Experimental results

composition & method & transverse speed of sound [km/s] \\
\hline
BeO (P63mc, wurtzite, Hill average from single-crystal constants, 298 K) & experiment & 7.279 \\
NaCl (Fm-3m, halite, along [111]) & experiment & 2.72 \\
CaCO3 (calcite, isotropic polycrystalline average) & experiment & 3.27 \\
Si (polarized along [1-10], along [110], 293 K) & experiment & 4.67 \\
Fe2.43Mg0.42Ca0.12Mn0.03Al2Si3O12 (Ia-3d, garnet, along [100]) & experiment & 4.75 \\
NaCl (isotropic average) & experiment & 2.62 \\
CaF2 (fluorite, isotropic polycrystalline average) & experiment & 3.62 \\
CaMgSi2O6 (diopside, displacement along [010], along [001]) & experiment & 4.51 \\